composition	pressure derivative of the bulk modulus (lab-measured)
SiO2 (quartz)	6.1
Ti2O3 (R-3c, α-Al2O3 type, isothermal modulus, Hill average, 296 K)	4.14
Sn (6-coordinate)	4.9
ThS (Fm-3m, NaCl type, average of Murnaghan and Birch fits)	5.4
InSb	4.58
MgO (Fm-3m, rock salt, isothermal modulus, 300 K)	3.87
NaF (Fm-3m, rock salt, adiabatic modulus, isothermal pressure derivative, 300 K)	5.18
HgTe (4-coordinated)	2.1
Mg3Al2Si3O12 (adiabatic bulk modulus, 298 K)	4.5
MgO (Fm-3m, rock salt, isothermal modulus, 298 K)	4.18
K (adiabatic modulus, isothermal pressure derivative, 298 K)	3.97
W (300 K)	4
FeO (P63/mmc, B8 (NiAs type), nonstoichiometric FexO, high-pressure phase, extrapolated to zero pressure, 900 K)	4.3
GaN (P63mc, wurtzite)	4.6
Cd2SiO4 (Fddd, thenardite structure)	6.17
C (Fd-3m, diamond)	4.03
In (tetragonal, 298 K)	6
KI (Fm-3m, NaCl structure, isothermal pressure derivative of adiabatic modulus, 298 K)	6.49
BaS (8-coordinate, high-pressure phase)	7.8
Mg0.8Fe0.2O (magnesiowüstite, adiabatic)	4
Y3Al5O12 (garnet, 298 K)	5.16
InN (Fm-3m, rock-salt, high-pressure phase, zero-pressure value)	3.3
ThSb (6-coordinate)	5.2
Mg (298 K)	3.9
Mo (Im-3m, polycrystal, bcc)	4.4
Ba (isothermal)	2.76
NaF (villiaumite)	4.4
Cu (adiabatic value raised about 5% to isothermal, 298 K)	5.87
BaCO3 (Pnma, witherite, 298 K)	1.93
Pb (600 K)	7.08
NiFe2O4 (Fd-3m, spinel)	4.4
NaCl (ruby gauge pressures, no curvature detected)	6